Values from experiment

formula, source, refractive index
"MgF2 (film, at 590 nm)", lab-measured, 1.37
"Pb3(CO3)2(OH)2 (powder, pigment, mean index)", lab-measured, 2
Sb2O5 (mean index), lab-measured, 2
KNbO3 (at 600 nm), lab-measured, 2.2912
"MgCO3 (magnesite, orientation-averaged, visible, relative to air)", lab-measured, 1.65
"(UO2)8O2(OH)12(H2O)12 (at 589 nm, schoepite, greatest principal value)", lab-measured, 1.755
"CaMg0.954Ti0.046Al0.091Si1.909O6 (at 589 nm, clinopyroxene, least principal value)", lab-measured, 1.673
"CaAl2(Al2Si2)O10(OH)2 (at 589 nm, margarite, anisotropic crystal)", lab-measured, 1.65
"Pb5Ge3O11 (at 589 nm, middle principal value)", lab-measured, 2.1304
"SiO2 (amorphous, at 3370 nm, vitreous silica, type III silica, 744 K)", lab-measured, 1.415
"Ca2FeMn4Zn2Si2O10(OH)8 (C2, at 589 nm, franklinfurnaceite, greatest principal value)", lab-measured, 1.802
"CdTe (film, in the near infrared, evaporated film)", lab-measured, 3.05
"Ag2S2O6(H2O)2 (at 589 nm, least principal value)", lab-measured, 1.631
GaAs (at 500 nm), lab-measured, 4.394
"AgBr (at 589 nm, bromyrite)", lab-measured, 2.252
"FeO(OH) (at 589 nm, goethite, greatest principal value)", lab-measured, 2.45
"PbSO4 (Pnma, at 589 nm, anglesite, middle principal value, 293 K)", lab-measured, 1.8832
"Ca4MgAl2Si3O14 (at 589 nm, in the basal plane)", lab-measured, 1.653
"K2SiO3 (at 589 nm, least principal value, 298 K)", lab-measured, 1.52
"H2O (at 5500 nm, ice, 150 K)", lab-measured, 1.24
"SiO2 (at 515 nm, quartz)", lab-measured, 1.552
"Si3N4 (amorphous, film, plasma-deposited at 170 °C from silane and ammonia)", lab-measured, 1.9
"Al6Si2O13 (at 589 nm, mullite, artificial, free of Fe2O3 and TiO2, greatest principal value)", lab-measured, 1.654
CdTe (infrared ATR crystal), lab-measured, 2.67